## B(OH)3 (sassolite)
Measured results
melting point: 171 °C

## Ba2NaNb5O15
Measured results
melting point: 1430 °C